- Ga2O3 (C2/m, β, monoclinic): smallest direct gap (lab-measured) 4.8 eV
- WS2 (A exciton transition energy, exciton binding not added, 300 K): smallest direct gap (lab-measured) 2.0 eV
- Ca0.4Bi0.4MoO4 (ceramic, diffuse reflectance Tauc plot): smallest direct gap (lab-measured) 3.4 eV
- FeSi1.92Ge0.08 (film, β, on strain-relaxed Si0.93Ge0.07/Si): smallest direct gap (lab-measured) 0.8 eV